Experimental results

## Na (273 K)
Experimental results
resistivity: 4.28 μΩ cm

## Pd (600 K)
Experimental results
resistivity: 21.09 μΩ cm

## Po (α-Po, 293 K)
Experimental results
resistivity: 40 μΩ cm

## Cu0.8076Mn0.1257Al0.0667 (composition converted from wt%)
Experimental results
resistivity: 45 μΩ cm

## Cd (373 K)
Experimental results
resistivity: 9.6 μΩ cm

## Sm (total resistivity, including residual, 295 K)
Experimental results
resistivity: 91 μΩ cm

## Fe (industrial pure iron, 99.8% Fe)
Experimental results
resistivity: 10 μΩ cm

## Ta
Experimental results
resistivity: 14.5 μΩ cm

## Pr (293 K)
Experimental results
resistivity: 67 μΩ cm

## Pt (fcc)
Experimental results
resistivity: 10.3 μΩ cm

## Ti37Al63 (amorphous, film, as-deposited, approximate value)
Experimental results
resistivity: 220 μΩ cm

## W (polycrystal, drawn wire annealed at 2500 C)
Experimental results
resistivity: 4.84 μΩ cm

## Y (298 K)
Experimental results
resistivity: 59.6 μΩ cm

## Cu0.955Mn0.045 (298 K)
Experimental results
resistivity: 15.56 μΩ cm

## Ag0.821Mn0.179 (293 K)
Experimental results
resistivity: 27 μΩ cm

## Fe0.717Al0.283 (16 wt% Al, typical value)
Experimental results
resistivity: 150 μΩ cm

## Au0.1880Pd0.8120 (400 K)
Experimental results
resistivity: 24.92 μΩ cm

## CoSi
Experimental results
resistivity: 120 μΩ cm

## TaTe4 (298 K)
Experimental results
resistivity: 120 μΩ cm

## Fe0.1565Ni0.8435 (300 K)
Experimental results
resistivity: 14.2 μΩ cm

## Sb (291 K)
Experimental results
resistivity: 39.8 μΩ cm

## Pd2Si (film, thin film formed by beam-annealing metal on silicon)
Experimental results
resistivity: 37 μΩ cm

## Ba (78.2 K)
Experimental results
resistivity: 6.65 μΩ cm

## Al0.996Cu0.004 (alloy, composition converted from wt%, 300 K)
Experimental results
resistivity: 2.82 μΩ cm

## Zn (hexagonal, along c, 293 K)
Experimental results
resistivity: 6.13 μΩ cm

## W (293 K)
Experimental results
resistivity: 5.42 μΩ cm

## Am (300 K)
Experimental results
resistivity: 68.9 μΩ cm

## Pb (70 K)
Experimental results
resistivity: 4.42 μΩ cm

## Th (Fm-3m, fcc)
Experimental results
resistivity: 14 μΩ cm

## Cr (polycrystal, sintered at 1400 C in hydrogen, 6.95 g/cm3, 1273 K)
Experimental results
resistivity: 69.5 μΩ cm

## Pd2Si (film, approximate, thin film)
Experimental results
resistivity: 30 μΩ cm

## C (graphite, conductivity, in the basal plane, 298 K)
Experimental results
resistivity: 40 μΩ cm